composition & method & refractive index \\
\hline
MnSO4(H2O) (at 589 nm, szmikite) & experiment & 1.562 \\
ZnF2 (at 589 nm, greatest principal value) & experiment & 1.525 \\
ZnS (F-43m, at 671 nm, sphalerite) & experiment & 2.34 \\
MgCrO4(H2O)7 (at 589 nm, orthorhombic, greatest principal value) & experiment & 1.568 \\
NH4ClO4 (at 589 nm, solid) & experiment & 1.482 \\
BaTiSi3O9 (at 589 nm, benitoite, in the basal plane) & experiment & 1.757 \\
MgF2 (at 8000 nm, 298 K) & experiment & 1.2634 \\
Be3Al2Si6O18 (at 589 nm, beryl (emerald), natural emerald, Cr-bearing, typical value, along c) & experiment & 1.577 \\
CaF2 (polycrystal, at 4300 nm, Irtran 3) & experiment & 1.407 \\
(Al2O3)4(H2O) (at 589 nm, akdalaite, along c) & experiment & 1.741 \\
(NH4)2Cu(SO4)2(H2O)6 (at 589 nm, least principal value, 298 K) & experiment & 1.491 \\
K3Li2Nb5O15 (at 450 nm, along c, 303 K) & experiment & 2.2512 \\
H4(NH4)2Fe2(PO4)4(H2O)1 (at 589 nm, greatest principal value) & experiment & 1.715 \\
Ti0.3Si0.7O2 (amorphous, film, at 550 nm, dip-coated sol-gel film) & experiment & 1.69 \\
ZnSe (at 589 nm, cubic) & experiment & 2.6222 \\
Cs2SeO4 (at 434 nm, least principal value) & experiment & 1.6138 \\
H4Ca2AsO4BO4 (at 589 nm, along c) & experiment & 1.663 \\
Ca(UO2)2(AsO4)2(H2O)8 (at 589 nm, uranospinite, natural, biaxial 2V 46 deg, water content variable, middle principal value) & experiment & 1.582 \\
TiO2 (film, for wavelengths 1000-2000 nm) & experiment & 2.25 \\
LiIO3 (at 633 nm, along c) & experiment & 1.736 \\
Rb2Co(SO4)2(H2O)6 (at 434 nm, greatest principal value) & experiment & 1.5114 \\
ScF3 (film, at 650 nm) & experiment & 1.457 \\
KCl (infrared window material) & experiment & 1.5 \\
FeSiO3 (Pbca, at 589 nm, orthopyroxene (orthorhombic), smoothed trend with composition, middle principal value) & experiment & 1.771 \\
TlI (extrapolated to infinite wavelength) & experiment & 2.6 \\
NaBrO3 (at 579 nm, cubic) & experiment & 1.617 \\
NaCl (at 514.5 nm) & experiment & 1.54 \\
LiNbO3 (at 3390 nm, along c) & experiment & 2.081 \\
PbS (at 3000 nm, average of several specimens) & experiment & 4.1 \\
TiO2 (P42/mnm, at 656 nm, rutile, along c) & experiment & 2.85 \\
KAlSi3O8 (at 589 nm, orthoclase, middle principal value) & experiment & 1.525 \\
PbSO4 (at 589 nm, least principal value) & experiment & 1.878 \\